Some typical values of the band gap are 1.63 eV for Cs2Hg6S7, 0 eV for Hg2Na, 0 eV for CaHg5, 2.41 eV for Cd2Hg2Br2S2, 1.4 eV for HgCr2S4 and 0 eV for Hg3Mg5.